Values from experiment

## MnS (γ, hP4)
Lab-measured results
unit cell: a = 4 Å

## Mg (hexagonal)
Lab-measured results
unit cell: a = 3.2 Å, c = 5.2 Å

## ZrW2 (Fd-3m, C15)
Lab-measured results
unit cell: a = 7.61 Å

## LiFePO4 (powder, olivine)
Lab-measured results
unit cell: c = 4.69 Å

## Li7AmO6 (hexagonal axes)
Lab-measured results
unit cell: a = 5.54 Å, c = 15.65 Å

## Nd3Si3Al3O12N2 (P321, powder, U-phase, nominal composition, slightly variable)
Lab-measured results
unit cell: a = 7.97 Å, c = 4.87 Å

## Ca6Al5Si2O16Cl3 (I-43d, wadalite)
Lab-measured results
unit cell: a = 12 Å

## MoO3 (α, orthorhombic)
Lab-measured results
unit cell: a = 3.96 Å, b = 13.85 Å, c = 3.69 Å

## Hf(BH4)4 (P-43m, cubic)
Lab-measured results
unit cell: a = 5.83 Å

## Sn (β)
Lab-measured results
unit cell: a = 5.83 Å, c = 3.18 Å

## Al2TiO5 (orthorhombic)
Lab-measured results
unit cell: a = 9.4 Å

## SnO2 (P42/mnm, film, cassiterite, sintered thick film with 4 wt% glass frit, 298 K)
Lab-measured results
unit cell: a = 4.74 Å, c = 3.19 Å

## Ni0.8Al0.2(OH)2(CO3)0.10(H2O)0.72 (powder, takovite-type layered double hydroxide, as-precipitated, bulk Ni:Al 4.1)
Lab-measured results
unit cell: c = 22.6 Å

## Ca4Na4Be4AlSi7O24F4 (I-4, meliphanite)
Lab-measured results
unit cell: a = 10.51 Å, c = 9.89 Å

## Al45Cr7 (monoclinic)
Lab-measured results
unit cell: c = 10.96 Å

## (NH4)3UO2F5 (monoclinic)
Lab-measured results
unit cell: a = 29.22 Å, b = 9.48 Å, c = 13.51 Å

## Ca10(VO4)6F2 (apatite)
Lab-measured results
unit cell: a = 9.68 Å

## (UO2)8(SO4)(OH)14(H2O)13 (jachymovite)
Lab-measured results
unit cell: a = 18.55 Å, b = 9.28 Å, c = 13.53 Å

## Li1.20Mn0.55Ni0.16Co0.09O2 (powder, layered)
Lab-measured results
unit cell: a = 2.85 Å, c = 14.24 Å

## V4O9 (orthorhombic, Z = 8, 298 K)
Lab-measured results
unit cell: a = 8.23 Å, b = 10.32 Å, c = 16.47 Å

## Pb5Sb4S11 (α, monoclinic, mineral boulangerite)
Lab-measured results
unit cell: a = 21.5 Å

## KCeO2 (R-3m, α-NaFeO2 type)
Lab-measured results
unit cell: a = 3.66 Å, c = 18.66 Å

## Cu26Nb2Sn6S32 (polycrystal, cubic, hot-pressed sintered compact)
Lab-measured results
unit cell: a = 10.88 Å

## RbIO3 (E2_1 (perovskite type))
Lab-measured results
unit cell: a = 4.53 Å

## MoAl4 (WAl4 type)
Lab-measured results
unit cell: a = 5.25 Å, b = 17.77 Å, c = 5.22 Å

## Dy (P63/mmc, hcp, 283 K)
Lab-measured results
unit cell: a = 3.59 Å

## ZrC (fcc, pyrolytic deposit)
Lab-measured results
unit cell: a = 4.68 Å

## Er2Ni2Al (Mo2NiB2 type)
Lab-measured results
unit cell: a = 5.35 Å, b = 8.37 Å, c = 4.16 Å

## Cs4(UO2)4(WO5)(W2O8)O2 (monoclinic)
Lab-measured results
unit cell: a = 8.2 Å, b = 32.83 Å, c = 10.75 Å

## NbSe2 (P63/mmc, 2H)
Lab-measured results
unit cell: a = 3.45 Å, c = 12.56 Å

## Ca(IO3)2 (lautarite)
Lab-measured results
unit cell: a = 7.14 Å, b = 11.3 Å, c = 7.28 Å

## Pb3O4 (P42/mbc, powder, minium, tetragonal, 298 K)
Lab-measured results
unit cell: a = 8.81 Å, c = 6.56 Å